Values from experiment

In the laboratory, LiTaO3 (constant stress (unclamped), in the basal plane) shows a static permittivity of 52.
In the laboratory, Pb0.45Ca0.55Fe0.5Nb0.5O3 (ceramic, perovskite, at microwave frequencies) shows a static permittivity of 93.
According to lab measurements, Al2O3 (ceramic, at 6 GHz, cylindrical cavity, 99% alumina, 298 K) has a static permittivity of 9.35.
In the laboratory, CaCO3 (average over directions, 293 K) shows a static permittivity of 8.2.
In the laboratory, CoNb2O6 (ceramic, microwave frequency) shows a static permittivity of 20.5.
In the laboratory, Li2SO4(H2O) (thickness direction of transducer element) shows a static permittivity of 10.
According to lab measurements, BaSO4 (barite, static (infinite wavelength), along a) has a static permittivity of 6.97.
In the laboratory, LiNbO3 (unclamped, congruent, 0.625 mol% ZrO2, along a, 298 K) shows a static permittivity of 82.
In the laboratory, YHoBaCuO5 (ceramic, microwave frequency) shows a static permittivity of 13.9.
According to lab measurements, Ba6Nb4TiO18 (ceramic, at microwave frequency) has a static permittivity of 43.
According to lab measurements, Pb3MgNb2O9 (298 K) has a static permittivity of 9140.
In the laboratory, Al2O3 (amorphous, ac value) shows a static permittivity of 9.8.